Values from experiment

Experiment gives BaFe12O19 (M-type hexaferrite, Fe 12k site to O2, for Fe-O) a bond length of 2.092 Å.